formula, source, magnetic order
PdMnSb (semi-Heusler), lab-measured, ferromagnetic
NdRu2Al10, lab-measured, antiferromagnetic
"CePdSi2 (Cmcm, CeNiSi2 type)", lab-measured, antiferromagnetic
CuSeO4, lab-measured, antiferromagnetic
Bi0.5Sr0.4Pb0.1Fe0.5Cr0.25Nb0.25O3 (double perovskite), lab-measured, ferromagnetic
Ba2FeReO6 (double perovskite), lab-measured, ferrimagnetic
Gd0.8Y0.2Ag (amorphous), lab-measured, ferromagnetic
"ErY2Co11B4 (low field; metamagnetic transition to ferromagnetic near 20 T, 4 K)", lab-measured, ferrimagnetic
"CeIrSi3 (I4mm, BaNiSn3 type)", lab-measured, antiferromagnetic
KCrF3 (perovskite-related), lab-measured, antiferromagnetic
"Fe2SiO4 (Pnma, fayalite, canted on M1, collinear on M2)", lab-measured, antiferromagnetic
"SmAgSn (P63/mmc, CaIn2 type)", lab-measured, antiferromagnetic
"YMnO3 (P63cm, hexagonal, A-type, non-collinear triangular Mn spins)", lab-measured, antiferromagnetic
YCo3.5Cu0.5B, lab-measured, ferromagnetic
DyFeO3 (perovskite), lab-measured, antiferromagnetic
NpFeGa5, lab-measured, antiferromagnetic